Laboratory data

According to lab measurements, Fe4(Fe(CN)6)3(H2O)14 (Prussian Blue) has a Curie temperature of 5.6 K.
According to lab measurements, Fe1.8Cr1.2O4 has a Curie temperature of 273 K.
In the laboratory, DyCo4B (P6/mmm, CeCo4B type) shows a Curie temperature of 427 K.
In the laboratory, Fe3Al (Fm-3m, D03) shows a Curie temperature of 750 K.
In the laboratory, Ho2Fe14BH5.4 shows a Curie temperature of 615 K.
According to lab measurements, Au4V (ordered, annealed) has a Curie temperature of 52 K.
According to lab measurements, Ba5.1(Ni1.1Cu0.4)Ti2.7Fe12.3Mn0.4O31 (18H hexagonal ferrite) has a Curie temperature of 564 K.
According to lab measurements, UCuP2 (tetragonal) has a Curie temperature of 76 K.
In the laboratory, Co0.71Ti0.29 (P63/mmc, MgNi2 type) shows a Curie temperature of 44 K.
According to lab measurements, GdPd has a Curie temperature of 39.5 K.
In the laboratory, CrTa3S6 (P6322, polycrystal, ordering is long-period helimagnetic, ferromagnetic-like response) shows a Curie temperature of 150 K.
In the laboratory, Fe2O3 (ϵ) shows a Curie temperature of 484 K.
According to lab measurements, Co70.3Fe4.7Si15B10 (amorphous, melt-quenched ribbon, field annealed) has a Curie temperature of 710 K.
In the laboratory, Fe2CrAl (Fm-3m, L21) shows a Curie temperature of 246 K.
In the laboratory, SrFe12O19 (M-type hexaferrite) shows a Curie temperature of 750 K.
In the laboratory, CePtAl2 (Cmcm, polycrystal, MgCuAl2 type) shows a Curie temperature of 2.7 K.
In the laboratory, Ni (approximate value) shows a Curie temperature of 630 K.
In the laboratory, LuCo4B shows a Curie temperature of 396 K.
In the laboratory, Ni50Mn35.5In14.5 (Fm-3m, polycrystal, L2_1 austenite, ribbon annealed 10 min at 1048 K) shows a Curie temperature of 302 K.
According to lab measurements, CrBe12 has a Curie temperature of 50 K.
According to lab measurements, Au2MnAl has a Curie temperature of 200 K.
In the laboratory, GaV5Se9 (powder, in 100 G field) shows a Curie temperature of 21 K.
In the laboratory, Dy (hexagonal, helimagnetic to ferromagnetic transition) shows a Curie temperature of 85 K.
According to lab measurements, GdCo11.5Fe0.5B6 (R-3m) has a Curie temperature of 161 K.
According to lab measurements, Co2Ba3Fe24O41 (hexagonal ferrite (magnetoplumbite type)) has a Curie temperature of 683 K.
According to lab measurements, Sm0.15Pr0.4Sr0.45MnO3 has a Curie temperature of 261.1 K.
According to lab measurements, Fe3O4 (inverse spinel, approximate) has a Curie temperature of 850 K.
In the laboratory, EuS (Fm-3m, rock salt, undoped, insulating) shows a Curie temperature of 16.5 K.
According to lab measurements, NdMn2Si2 (listed as T_C or temperature of peak magnetocaloric effect) has a Curie temperature of 32 K.
In the laboratory, CdCr2S4 shows a Curie temperature of 86 K.
In the laboratory, Ca2MnReO6 shows a Curie temperature of 110 K.
In the laboratory, Zn0.3526Ni0.5620Cu0.1005Fe1.9899O4 (Fd-3m, spinel) shows a Curie temperature of 637 K.